Measurements on PbO (P4/nmm, powder, α-PbO type) yield a unit cell of a = 3.978 Å, c = 5.026 Å.

Measurements on PrOs2 (P63/mmc, MgZn2 type (C14)) yield a unit cell of a = 5.359 Å, c = 8.938 Å.

Measurements on Pu2C3 (body-centred cubic, C-poor composition) yield a unit cell of a = 8.126 Å.

Measurements on Hg3In2Te6 (cubic, sphalerite type) yield a unit cell of a = 6.28 Å.

Measurements on Mn2SiSe4 (orthorhombic) yield a unit cell of b = 7.75 Å.

Measurements on YbOF (R-3m, rhombohedral, hexagonal axes) yield a unit cell of a = 3.736 Å, c = 18.61 Å.

By experiment, one obtains for Fe0.9Cu0.1 (powder, bcc, ball-milled supersaturated solid solution, nanocrystalline) a unit cell of a = 2.87 Å.

By experiment, one obtains for UPtGa (P-62m, Fe2P type, along a) a unit cell of a = 7.063 Å.